Mn2As (P4/nmm, Cu2Sb type) by measurement -> unit cell a = 3.769 Å, c = 6.278 Å
KNbWO6 (Fd-3m, powder) by measurement -> unit cell a = 10.363 Å
KFe3(SO4)2(OH)6 (R-3m, jarosite, synthetic, heated to 200 C) by measurement -> unit cell a = 7.3 Å, c = 17.216 Å
InFeCuO4 (R-3m, (1,1)-type) by measurement -> unit cell c = 24.96 Å
NbC0.996 (cubic) by measurement -> unit cell a = 4.47 Å
SnS (orthorhombic) by measurement -> unit cell a = 4.329 Å, b = 11.192 Å, c = 3.984 Å
Br8Sn24P19.3 (inverse clathrate type I, 298 K) by measurement -> unit cell a = 10.814 Å
Co(OH)2 (CdI2 type) by measurement -> unit cell a = 3.179 Å, c = 4.609 Å
Ag2CrO4 (hexagonal, high-temperature phase) by measurement -> unit cell a = 9.92 Å, c = 19.76 Å
Fe2Al5 (orthorhombic) by measurement -> unit cell a = 7.675 Å, b = 6.403 Å, c = 4.203 Å
Cu(ReO4)2 (monoclinic) by measurement -> unit cell a = 10.178 Å, b = 5.57 Å, c = 12.005 Å
PrBa2Cu3O7 by measurement -> unit cell a = 3.861 Å, b = 3.924 Å, c = 11.699 Å
Ti2SC (MAX phase) by measurement -> unit cell a = 3.21 Å, c = 11.22 Å
TiN (cubic) by measurement -> unit cell a = 4.242 Å
SmTaO4 (monoclinic) by measurement -> unit cell c = 5.091 Å
Th3(SO4)6(H2O)7 (P42/nmc) by measurement -> unit cell a = 25.89 Å, c = 9.08 Å
HoPt3 (Pm-3m, ordered Cu3Au type) by measurement -> unit cell a = 4.058 Å
C (P63/mmc, graphite) by measurement -> unit cell a = 2.46 Å, c = 6.71 Å
Er3Ni7B2 (P63/mmc, 298 K) by measurement -> unit cell a = 5.06 Å
Na2Fe6Al(PO4)6 (ferrobobfergusonite) by measurement -> unit cell a = 12.716 Å, b = 12.381 Å, c = 10.935 Å
TiSe (P63/mmc, NiAs type, 298 K) by measurement -> unit cell a = 3.572 Å, c = 6.205 Å
Zr(Al0.2V0.8)2 (P63/mmc, C14) by measurement -> unit cell a = 5.281 Å, c = 8.635 Å
Mo2C (hexagonal close-packed Mo lattice) by measurement -> unit cell a = 3.023 Å, c = 4.746 Å
Nd2S3 (I41/acd, β) by measurement -> unit cell a = 14.99 Å, c = 19.9 Å
C60 (polycrystal, 3D-polymerized body-centred orthorhombic, phase B, quenched from 12 GPa, 770 K) by measurement -> unit cell a = 8.69 Å, c = 12.71 Å
Ti0.25Fe0.75Ge4 (powder, pseudo-tetragonal, β-NiHg4-related, synthesized at 6 GPa, quenched, 298 K) by measurement -> unit cell a = 11.049 Å, b = 10.855 Å, c = 5.525 Å
Cu2V2O7 (α (blossite)) by measurement -> unit cell a = 20.676 Å, b = 8.392 Å, c = 6.446 Å
Nb3Au0.5Pt0.5 (Pm-3n, polycrystal, W3O type (cP8)) by measurement -> unit cell a = 5.185 Å
ZnAl2Se4 (I-4, defect chalcopyrite, 298 K) by measurement -> unit cell a = 5.49 Å, c = 10.8 Å
KAlSi3O8 (microcline) by measurement -> unit cell a = 8.54 Å, b = 12.97 Å, c = 7.22 Å
RbSmS2 (R-3m, α-NaFeO2 type) by measurement -> unit cell a = 4.141 Å, c = 22.86 Å
URhSb (F-43m, powder, MgAgAs type) by measurement -> unit cell a = 6.531 Å